Experimental results

composition	density (experimental) [g/cm³]
InSb	5.75
CdCO3 (R-3c, calcite type (otavite), 299 K)	5.0265
KZnF3 (perovskite)	4.02
Mg2GeO4 (Pnma, olivine)	4.04
CaBr2 (C35)	3.354
P4S10	2.08
Lu2Ni17 (from lattice constants)	9.591
Ba(Sc0.5Ta0.5)O3 (perovskite-type)	7.127